When ThGeO4 (I41/a, scheelite) is measured, the unit cell is a = 5.141 Å, c = 11.54 Å. When Ca2ZnSi2O7 (S5_3 type) is measured, the unit cell is a = 7.85 Å, c = 5 Å. When LiNbO3 (trigonal, 298 K) is measured, the unit cell is a = 5.148 Å, c = 13.863 Å. When RhSi (P213, B20) is measured, the unit cell is a = 4.68 Å. Researchers measured Pd3P0.80H0.17 and found that its unit cell is a = 5.714 Å, b = 7.536 Å, c = 5.127 Å. Researchers measured Sr3MgSi2O8 (powder, orthorhombic) and found that its unit cell is a = 5.4 Å, b = 9.6 Å. Researchers measured Cu13La5Se14 (orthorhombic, Cu13La5Se14 type) and found that its unit cell is a = 7.74 Å, b = 24.67 Å, c = 7.01 Å. When LiGaO2 (β (high-pressure form, monoclinic)) is measured, the unit cell is a = 8.11 Å, b = 8.065 Å, c = 6.422 Å. When Na (Im-3m, bcc, 298 K) is measured, the unit cell is a = 4.28 Å. Researchers measured Ga6Mn7 (R3m, λ, Al8Cr5 type) and found that its unit cell is a = 12.588 Å. When Zr3AlN is measured, the unit cell is a = 3.369 Å, b = 11.498 Å, c = 8.925 Å. Researchers measured Tl2Ba2CuO6 and found that its unit cell is c = 23.2 Å. Researchers measured LiGeAlO4 (spinel) and found that its unit cell is a = 8 Å. When ErRh1.1Sn3.6 (tetragonal phase II) is measured, the unit cell is a = 13.733 Å, c = 27.418 Å. When B (beta-tetragonal) is measured, the unit cell is a = 10.12 Å. When Li2CrO4 (R-3, phenacite structure) is measured, the unit cell is a = 14.005 Å, c = 9.405 Å.